Laboratory data

| compound | unit cell, lab-measured |
|---|---|
| V2.8Si2Co5.2 (I-43m, α-Mn type (χ phase)) | a = 8.774 Å |
| Cu2FeSnS4 (tetragonal zincblende superstructure) | a = 5.46 Å, c = 10.725 Å |
| SiC (β cubic) | a = 4.36 Å |
| BaTiCoFe10O19 (M-type hexaferrite) | a = 5.896 Å, c = 23.205 Å |
| Ga2Te3 (F-43m, zinc blende) | a = 5.87 Å |
| Ca2FeMnO5 (brownmillerite) | a = 5.33 Å, b = 15.386 Å, c = 5.479 Å |
| O (α, mC4, 4.2 K) | a = 5.403 Å, b = 3.429 Å, c = 5.086 Å |
| Mg5Ga2 (D8g) | a = 13.72 Å, b = 7 Å, c = 6.02 Å |
| K3NdSi6O15 (β, Bb21m setting) | a = 14.37 Å, b = 15.518 Å, c = 14.265 Å |
| Ba1.8Ca0.2TiSi2O8 (P4bm, ceramic, fresnoite, 298 K) | a = 8.521 Å, c = 5.225 Å |
| Fe2.91Sn0.09O4 (Fd-3m, powder, spinel, 298 K) | a = 8.452 Å |
| CaTi2O4(OH)2 (kassite) | a = 8.99 Å, b = 9.55 Å, c = 5.26 Å |
| LiNbO3 (trigonal) | a = 5.148 Å |
| Ni49.4Mn26.2Ga20.7Cu3.7 (polycrystal, 7M martensite, fibre after ordering anneal, as-spun composition, 298 K) | a = 4.25 Å, b = 5.52 Å, c = 42.1 Å |
| Na2S(H2O)5 (orthorhombic) | a = 6.475 Å, b = 12.55 Å |
| KCl (Fm-3m, NaCl structure) | a = 6.278 Å |
| BaSO4 (barite) | a = 8.87 Å, b = 5.45 Å, c = 7.14 Å |
| TeI (α) | a = 9.958 Å, b = 7.992 Å, c = 8.212 Å |
| MnF2 (TiO2 type) | a = 4.88 Å |
| Ni(NH3)6Cl2 (Fm-3m) | a = 10.11 Å |
| UB4 (P4/mbm, D1_e (ThB4 type)) | a = 7.077 Å, c = 3.983 Å |
| Cs3Co(NO2)6 | a = 11.15 Å |
| Cu(OH)IO3 (salesite) | a = 10.8 Å, b = 6.71 Å, c = 4.79 Å |
| KNa2EuSi8O19(H2O)5 (AV-9) | a = 23.973 Å, b = 14.04 Å, c = 6.566 Å |